## FeZn10 (δ, approximate composition)
Measured results
unit cell: a = 12.83 Å, c = 57.7 Å

## AlF3 (rhombohedral, hexagonal axes)
Measured results
unit cell: a = 4.925 Å